Fe3W3C (complex cubic, 298 K) | experimental | unit cell a = 11.09 Å
Ba10(ReO5)6Cl2 (P63cm, apatite) | experimental | unit cell a = 10.94 Å
CaB6 (Pm-3m, D2_1 (CaB6 type)) | experimental | unit cell a = 4.14 Å
NbSe2 (4H) | experimental | unit cell a = 3.44 Å, c = 25.19 Å
GeSe0.45Te0.55 (cubic, 804 K) | experimental | unit cell a = 5.88 Å
PbSc0.5Nb0.5O3 (perovskite, perovskite subcell, c/a = 1.002; true cell is a multiple) | experimental | unit cell a = 4.07 Å
Sm2O3 (Ia-3, cubic C-type (bixbyite)) | experimental | unit cell a = 10.93 Å
CoFe2O4 (Fd-3m, spinel, 298 K) | experimental | unit cell a = 8.39 Å
Fe6(PO4)4(OH)5(H2O)6 (beraunite) | experimental | unit cell a = 20.65 Å, b = 5.13 Å, c = 19.21 Å
Fe (Fm-3m, γ (fcc), 1185 K) | experimental | unit cell a = 3.63 Å
Ne (fcc, isotope Ne-22, extrapolated from 2.5 K to 0 K, 0 K) | experimental | unit cell a = 4.46 Å
Ge3SnSb2Te7 (cubic, quenched metastable high-temperature phase) | experimental | unit cell a = 6.04 Å
Ge0.07GaN (P63mc, film, wurtzite, sputtered at 100 C, 120 W) | experimental | unit cell a = 3.21 Å, c = 5.21 Å
Yb2SiO5 (B-RE2SiO5 type, B2/b setting) | experimental | unit cell a = 14.28 Å, b = 10.28 Å, c = 6.65 Å
YRh2 (Fd-3m, C15 (MgCu2 type)) | experimental | unit cell a = 7.49 Å
VB (orthorhombic) | experimental | unit cell a = 3.06 Å, b = 8.05 Å, c = 2.97 Å